CuAlGeSe₄
Bandgap: 2.25 eV

Pb₂Ge(SeO₃)₄
Bandgap: 4.1 eV